## Al2(PO4)(OH)3 (C2/m, augelite, 295 K)
Measured results
density: 2.696 g/cm³

## CaO (Fm-3m, NaCl type)
Measured results
density: 3.341 g/cm³

## InLaS3 (Pbam, orthorhombic)
Measured results
density: 4.58 g/cm³

## TiN
Measured results
density: 5.3 g/cm³

## Ti4S5 (P63/mmc, powder, X-ray density)
Measured results
density: 3.93 g/cm³

## Al2(SO4)(PO4)F(H2O)7.5 (arangasite, monoclinic)
Measured results
density: 2.01 g/cm³

## Ta2O5 (tantite, calculated from X-ray cell)
Measured results
density: 8.45 g/cm³

## Bi4Ge3O12 (specific gravity)
Measured results
density: 7.13 g/cm³